Measured properties

FeCl2 (298 K) by measurement -> standard entropy 118 J/(mol K)
KCr(SO4)2(H2O)12 (cubic) by measurement -> standard entropy 708 J/(mol K)
AlF3(H2O)3 by measurement -> standard entropy 209.2 J/(mol K)
Ca by measurement -> standard entropy 41.3 J/(mol K)
Se (gray) by measurement -> standard entropy 42 J/(mol K)
Sb2O5 (298 K) by measurement -> standard entropy 125.2 J/(mol K)
SiO2 (alpha quartz, 298.15 K) by measurement -> standard entropy 41.46 J/(mol K)
BaSO4 (Pnma, barite, 298 K) by measurement -> standard entropy 132.2 J/(mol K)
Ca4(AlSiO4)6CO3 (meionite, 298.15 K) by measurement -> standard entropy 715.2 J/(mol K)
GeS (orthorhombic) by measurement -> standard entropy 71 J/(mol K)
CsClO4 (298 K) by measurement -> standard entropy 175.1 J/(mol K)
Au(OH)3 (298 K) by measurement -> standard entropy 189.5 J/(mol K)
Cr3Si (298 K) by measurement -> standard entropy 86.3 J/(mol K)
Ag9GaTe6 (298 K) by measurement -> standard entropy 867 J/(mol K)
KBr (298 K) by measurement -> standard entropy 96.65 J/(mol K)
BaSeO4 by measurement -> standard entropy 175.73 J/(mol K)
TlF (298 K) by measurement -> standard entropy 96 J/(mol K)
FeS (α, hexagonal) by measurement -> standard entropy 60 J/(mol K)
ZrBr2 (298 K) by measurement -> standard entropy 116 J/(mol K)
MgCe (cubic, 298 K) by measurement -> standard entropy 105.6 J/(mol K)
MgFe2O4 (α, cubic) by measurement -> standard entropy 124 J/(mol K)
BaO (298.15 K) by measurement -> standard entropy 72.09 J/(mol K)
Fe(OH)3 (precipitated) by measurement -> standard entropy 105 J/(mol K)
Ag2CO3 (298 K) by measurement -> standard entropy 167.3 J/(mol K)